In the laboratory, Ti shows a Debye temperature of 410 K. According to lab measurements, CsGa(SO4)2(H2O)12 (counted per ion, not per atom, elastic) has a Debye temperature of 131 K. In the laboratory, Pt (Grüneisen-Bloch, from a third of the characteristic temperature up to it, resistivity) shows a Debye temperature of 240 K. According to lab measurements, Na (from measurements near half the Debye temperature) has a Debye temperature of 150 K. According to lab measurements, Gd (P63/mmc, hcp, diffraction, 298 K) has a Debye temperature of 165 K. According to lab measurements, Na (fitted to room-temperature data, calorimetric, 298 K) has a Debye temperature of 150 K. In the laboratory, In (fct, 298 K) shows a Debye temperature of 129 K. In the laboratory, BaF2 (Fm-3m, CaF2 type, diffraction, 298 K) shows a Debye temperature of 294 K. According to lab measurements, Na (Im-3m, bcc, from low-temperature heat capacity, calorimetric) has a Debye temperature of 157 K. According to lab measurements, NbN0.91 (Fm-3m, B1, computed per mole of metal atoms only, calorimetric) has a Debye temperature of 307 K. In the laboratory, Be (P63/mmc, hcp) shows a Debye temperature of 1200 K. According to lab measurements, W (bcc, calorimetric, 0 K) has a Debye temperature of 388 K. According to lab measurements, Mn (I-43m, α) has a Debye temperature of 390 K. In the laboratory, Fe (Debye fit to heat capacity where Cv is about half the Dulong-Petit value, calorimetric) shows a Debye temperature of 420 K. In the laboratory, ZrZn2 (amorphous, as-sputtered, sample 44, calorimetric) shows a Debye temperature of 198 K. In the laboratory, Co (fit at T near theta/2, calorimetric) shows a Debye temperature of 440 K. According to lab measurements, V3Ir (A15) has a Debye temperature of 445 K. According to lab measurements, Bi (at T about half the Debye temperature, calorimetric) has a Debye temperature of 120 K. In the laboratory, Ge (cubic, 300 K) shows a Debye temperature of 366 K. According to lab measurements, Ge (below 4 K) has a Debye temperature of 362 K. In the laboratory, In shows a Debye temperature of 120 K. In the laboratory, KC8 (stage-1 graphite intercalation compound) shows a Debye temperature of 235 K. According to lab measurements, Sn (from compressibility, density and Poisson's ratio, isotropic, elastic) has a Debye temperature of 185 K. In the laboratory, (Mo0.6Ru0.4)80P20 (amorphous, calorimetric) shows a Debye temperature of 265 K. According to lab measurements, CdSb (Pbca, orthorhombic, 80 K) has a Debye temperature of 180 K. In the laboratory, KCl0.205Br0.795 (Fm-3m, rock salt, Hill average from single-crystal constants, elastic, 298 K) shows a Debye temperature of 178 K. In the laboratory, La (low-temperature limit (0 K)) shows a Debye temperature of 154 K. According to lab measurements, Cu (bulk value) has a Debye temperature of 322 K. According to lab measurements, Na (resistivity) has a Debye temperature of 202 K. In the laboratory, Sb (rhombohedral, calorimetric, 298 K) shows a Debye temperature of 200 K. In the laboratory, K (from elastic constants extrapolated to 0 K, elastic, 0 K) shows a Debye temperature of 91 K. According to lab measurements, In (Debye fit where cv is half the Dulong-Petit value, calorimetric) has a Debye temperature of 129 K.